Values from experiment

composition & method & core-level binding energy [eV] \\
\hline
Pb0.98Ga0.02Te0.94Se0.06 (polycrystal, 3d5/2, for Se) & experiment & 53.7 \\
Pd (3s1/2, for Pd) & experiment & 670 \\